| compound | Poisson's ratio, experimental |
|---|---|
| BaTiO3 (polycrystal, tetragonal, 293 K) | 0.332 |
| Ni | 0.272 |
| SiC (ceramic, density 3120 kg/m3) | 0.16 |
| AlN (ceramic, sample density 3.254 g/cm3) | 0.234 |
| C (Fd-3m, polycrystal, diamond, isotropic aggregate average computed from measured single-crystal constants, 300 K) | 0.07 |
| Si3N4 (ceramic, hot isostatic pressed) | 0.27 |
| Pb (polycrystal, rolled, average value) | 0.43 |
| Al2O3 (R-3c, ceramic, α, ~99% pure) | 0.27 |
| Si3N4 (ceramic, hot-pressed, 1% MgO additive, Ceradyne 147A, 298 K) | 0.27 |
| Al2O3 (ceramic, sintered, 99.8% pure, density 3.82 g/cm3) | 0.22 |
| Ge | 0.278 |
| Al2O3 (polycrystal, trigonal, polycrystal average from single-crystal data, 293 K) | 0.233 |
| CeB6 (equals c12/(c11+c12), not polycrystal average, along [100], 200 K) | 0.033 |
| Ni (298 K) | 0.307 |
| Cu (polycrystal, 99.9% purity) | 0.355 |
| Eu (Im-3m, bcc) | 0.167 |
| Al2O3 (ceramic, typical, >99% Al2O3 sintered ceramic) | 0.22 |
| VC (cubic) | 0.22 |
| Dy (α (hcp)) | 0.237 |
| SrTiO3 (Pm-3m, perovskite, cubic, Hill average of single-crystal constants, 298 K) | 0.226 |
| Al2O3 (ceramic, 99.9% pure, translucent) | 0.22 |
| Si3N4 (ceramic, hot-pressed, 298 K) | 0.25 |
| Cu (polycrystal, hot-rolled) | 0.33 |
| Na (Im-3m, bcc, annealed, 298 K) | 0.34 |
| Pt75P25 (amorphous, 293 K) | 0.43 |
| Si3N4 (ceramic, hot-pressed, 298 K) | 0.3 |
| MgO (periclase) | 0.179 |
| GeO2 (amorphous, 298 K) | 0.197 |
| Pt (293 K) | 0.38 |
| Al2O3 (ceramic, cutting tool material) | 0.24 |
| Mg64Ni21Nd15 (amorphous) | 0.324 |
| Au (approximate) | 0.42 |